By experiment, one obtains for Ag (single vacancy) a vacancy formation energy of 1.1 eV.
Measurements on Fe75Si25 (Fm-3m, DO3, effective value) yield a vacancy formation energy of 0.8 eV.